Values from experiment

[experimental] Au (polycrystal, cast block, average over directions): Young's modulus = 74 GPa
[experimental] Ti (polycrystal, commercial purity, unalloyed grades, 478 K): Young's modulus = 96 GPa
[experimental] Sr (Fm-3m, FCC, 298 K): Young's modulus = 17 GPa
[experimental] GeO2 (amorphous, glass): Young's modulus = 43 GPa
[experimental] Cu (polycrystal, hot-rolled plate): Young's modulus = 126 GPa
[experimental] Cu (polycrystal, annealed wire): Young's modulus = 117 GPa
[experimental] AlN (298 K): Young's modulus = 345 GPa
[experimental] Ho (polycrystal, 298 K): Young's modulus = 67 GPa
[experimental] Ni (Fm-3m, fcc, along [110]): Young's modulus = 215 GPa
[experimental] Al (polycrystal, rolled): Young's modulus = 68 GPa
[experimental] SiC (VLS whiskers): Young's modulus = 580 GPa
[experimental] Si (LSI chip): Young's modulus = 170 GPa
[experimental] Ag (polycrystal, 99.97% purity, 293 K): Young's modulus = 82 GPa
[experimental] W (Im-3m, bcc): Young's modulus = 392 GPa
[experimental] W (along [100]): Young's modulus = 389 GPa
[experimental] Cd (P63/mmc, hcp): Young's modulus = 63 GPa